Measured properties

Researchers measured KH2PO4 (approximate one-photon absorption edge) and found that its optical gap is 7.0 eV.
Researchers measured LaH3 and found that its optical gap is 1.9 eV.
When ZrO2 (cubic) is measured, the optical gap is 5.8 eV.
Researchers measured Si (amorphous, film, hydrogenated amorphous silicon (a-Si:H), approximate, Tauc plot) and found that its optical gap is 1.8 eV.
When ZnO (film, undoped, direct allowed, polycrystalline film on glass, Tauc plot) is measured, the optical gap is 3.3 eV.
Researchers measured CdS (powder, hexagonal, submicron spheres about 300 nm, diffuse reflectance Tauc plot) and found that its optical gap is 2.3 eV.
Researchers measured CuGaSe2 (film, Cu-poor, Cu:Ga:Se = 23.3:25.7:51, co-evaporated) and found that its optical gap is 1.7 eV.
Researchers measured NbO2F (powder, ReO3-type, diffuse reflectance) and found that its optical gap is 3.1 eV.